Values from experiment

## PbMoO4 (tetragonal 4/m)
Measured results
elastic constant C11: 109.2 GPa